Reported measurements

ZnS (at 589 nm, wurtzite, least principal value) was studied experimentally, and its refractive index equals 2.356.
As measured, LiNbO3 (at 632.82 nm, grown from congruent melt, Li/Nb = 0.946, along c, 293 K) is found to have a refractive index of 2.2024.
Cu2Cl(OH)3 (at 589 nm, atacamite, least principal value) was studied experimentally, and its refractive index equals 1.831.
As measured, Ca7(PO4)2(SiO4)2 (at 589 nm, nagelschmidtite, greatest principal value) is found to have a refractive index of 1.661.
PbSO4 (at 486 nm, anglesite, least principal value, 293 K) was studied experimentally, and its refractive index equals 1.8955.
As measured, Ca3Mg(SiO4)2 (at 589 nm, merwinite, greatest principal value) is found to have a refractive index of 1.728.
As measured, KAlSi3O8 (at 589 nm, amazonite, least principal value) is found to have a refractive index of 1.52.
As measured, Ba(UO2)2(PO4)2(H2O)6 (at 589 nm, middle principal value) is found to have a refractive index of 1.607.